Values from experiment

composition & method & density [g/cm³] \\
\hline
Zr(BH4)4 & experiment & 1.1 \\
ZnTe (300 K) & experiment & 5.5 \\
NiCO3 (rhombohedral) & experiment & 4.4 \\
TmN & experiment & 11 \\
CdSe (hexagonal, 298 K) & experiment & 5.7 \\
Cr3C2 (orthorhombic) & experiment & 6.7 \\
AcBrO (298 K) & experiment & 7.9 \\
OsO2 (brown crystalline form, 294.6 K) & experiment & 11 \\
Pb10(GeO4)3(SO4)3F2 (hexagonal, calculated from X-ray cell) & experiment & 7.2 \\
MoO3(H2O) (P-1, triclinic) & experiment & 3.4 \\
Hg5In2Se8 (cubic, calculated from lattice parameters) & experiment & 7.4 \\
N2H6Cl2 (solid, 293 K) & experiment & 1.4 \\
Er2PbS4 (orthorhombic) & experiment & 6.6 \\
Hg2Ge3S5 & experiment & 4.5 \\
N4Se4 & experiment & 4.2 \\
BaFe12O19 (powder, magnetoplumbite) & experiment & 5.3 \\